The band gap in Tl4CdI6 amounts to about 2.8 eV. $E_g$(CdP2) = 2.02 eV.